Measurements on YF3 (Pnma, YF3 type) yield a melting point of 1155 °C.
Measurements on Pt3Nb yield a melting point of 2040 °C.
By experiment, one obtains for Cu a melting point of 1077 °C.
By experiment, one obtains for Ca3P2 a melting point of 1600 °C.
By experiment, one obtains for Ni(ClO3)2(H2O)6 (melt decomposes) a melting point of 80 °C.
By experiment, one obtains for Be (β, bcc) a melting point of 1289 °C.
By experiment, one obtains for AgCl a melting point of 455 °C.
Measurements on NbC (face-centred cubic) yield a melting point of 3600 °C.
Measurements on Na2ZrO3 (incongruent, approximate) yield a melting point of 1500 °C.
By experiment, one obtains for Pt2Sn3 (incongruent (peritectic)) a melting point of 898 °C.
By experiment, one obtains for MgCu2 (Fd-3m, C15) a melting point of 820 °C.
Measurements on NaF (Fm-3m, NaCl structure) yield a melting point of 996 °C.
Measurements on Ti3O5 (β, incongruent, peritectic) yield a melting point of 1770 °C.
By experiment, one obtains for Re3B (incongruent, approximate) a melting point of 2150 °C.
Measurements on MnS yield a melting point of 1600 °C.
Measurements on Au2Hg (incongruent, partial melting to zeta + liquid) yield a melting point of 122 °C.
Measurements on MnCl2(H2O)4 (incongruent, to dihydrate) yield a melting point of 58 °C.
By experiment, one obtains for TiC (face-centred cubic) a melting point of 3200 °C.
By experiment, one obtains for SiO2 (high tridymite (β), hexagonal, metastable melting) a melting point of 1670 °C.
By experiment, one obtains for TaC (melting or dissociation, not distinguished) a melting point of 3880 °C.
Measurements on Xe(SbF6)2 yield a melting point of 60 °C.
Measurements on Ir (fcc) yield a melting point of 2442 °C.
By experiment, one obtains for SbH3 a melting point of -88 °C.
Measurements on ThS (approximate) yield a melting point of 2471 °C.